[measured] B (polycrystal, at 550 nm, about 1000 ppm impurities, mainly carbon): refractive index = 3.42